| compound | linear thermal expansion coefficient [10⁻⁶/K], lab-measured |
|---|---|
| SmBa0.5Sr0.5Cu2O5 (double perovskite, oxygen content 5+delta) | 14.1 |
| Al2O3 (ceramic, 99.5% purity, dense, 673 to 873 K) | 8.3 |
| Mn3Zn0.8Co0.2N (polycrystal, antiperovskite, mean below 150 K) | 1.42 |
| Be (127 um diameter fiber) | 11.5 |
| NbC (fcc) | 6.65 |
| Au (298 K) | 14.3 |
| Zr0.869Ti0.126Hf0.005 (polycrystal, forged alloy, 203 K) | 4.96 |
| Cu (commercially pure copper, 293 to 573 K) | 17.9 |